[experimental] Cs (Im-3m, bcc, for Cs-Cs, 5 K): bond length = 5.235 Å
[experimental] Na0.76K0.04Ba0.2Nb0.8Ti0.2O3 (ceramic, cubic, for Nb-O): bond length = 1.9813 Å
[experimental] Na2SiO3 (Si-O-Si (bridging) oxygen, for Si-O): bond length = 1.68 Å
[experimental] Nb3Si (Pm-3n, A15, for Nb-Nb): bond length = 2.58 Å
[experimental] FeF2 (P42/mnm, rutile, four equal bonds of MX6 octahedron, for Fe-F): bond length = 2.118 Å
[experimental] Zn(OH)2 (for Zn-O): bond length = 1.956 Å
[experimental] MgSiO3 (orthorhombic perovskite, shortest of twelve distances, for Mg-O): bond length = 2.014 Å
[experimental] La0.95Ca0.05MnO3 (Pnma, orthorhombic perovskite, Pnma, long Mn-O(II) bond of distorted octahedron, for Mn-O, 4.2 K): bond length = 2.144 Å
[experimental] Mg28Ge10O48 (Pbam, Mg(2)-O(5), for Mg-O): bond length = 2.136 Å
[experimental] Al3Th (P63/mmc, powder, hexagonal, for Th-Al): bond length = 3.15 Å
[experimental] Zn5(OH)8(NO3)2(H2O)2 (C2/m, tetrahedral Zn(3)-OH, one bond, for Zn-O): bond length = 1.963 Å
[experimental] LiGaGe (P63mc, hP6-LiGaGe type, for Li-Ge): bond length = 2.743 Å